- EuFe1.8Co0.2As2 (I4/mmm, polycrystal, BaAl4 type, approximate resistive onset): superconducting temperature (measured) 10 K
- KHgC4 (α, stage 1, repeat distance 1024 pm): superconducting temperature (measured) 1.5 K
- TlBa2CaCu2O7 (tetragonal): superconducting temperature (measured) 91 K
- CaC6 (R-3m): superconducting temperature (measured) 11.5 K
- Tl2Ba2CaCu2O8 (film, Tl-2212, c-axis oriented epitaxial film on LaAlO3 (100), measured Tl:Ba:Ca:Cu 2.0:1.9:1.0:1.8): superconducting temperature (measured) 104 K
- ZrN (powder, cubic, combustion-synthesized powder): superconducting temperature (measured) 9.6 K
- TbSr2Cu2.69Mo0.31O7: superconducting temperature (measured) 32 K
- Nb: superconducting temperature (measured) 9.23 K
- NbN (film, epitaxial film about 10 nm thick on MgO): superconducting temperature (measured) 14.3 K
- YBa2Cu3O7 (ceramic, zero resistance): superconducting temperature (measured) 92 K
- HgBa2Ca2Cu3O8 (nominal formula): superconducting temperature (measured) 135 K
- HgBa2Ca2Cu3O8 (film, Hg-1223, end of transition, spray-pyrolysed film 1.5-10 um thick on (100) SrTiO3): superconducting temperature (measured) 130 K
- K3C60 (fcc, early report on K-doped C60): superconducting temperature (measured) 19 K
- Sn (white tin (β)): superconducting temperature (measured) 3.7 K
- LaRhSn (P-62m, ZrNiAl type, zero resistance, zero field, along c): superconducting temperature (measured) 1.83 K
- Bi1.6Pb0.6Sr1.8CaCu2O8 (Bi2212, carrier overdoped, oxygen annealed; nominal composition): superconducting temperature (measured) 65 K